Laboratory data

- PaCl4: magnetic order (experimental) ferromagnetic